Laboratory data

Bi4Ti3O12 (ceramic, Aurivillius) | lab-measured | ferroelectric Curie temperature 675 °C
BaTiO3 (tetragonal, approximate, tetragonal to cubic) | lab-measured | ferroelectric Curie temperature 130 °C
K2LaNb5O15 (tungsten bronze type) | lab-measured | ferroelectric Curie temperature -120 °C
Sr0.61Ba0.39Nb2O6 (tungsten bronze, relaxor, diffuse transition) | lab-measured | ferroelectric Curie temperature 72 °C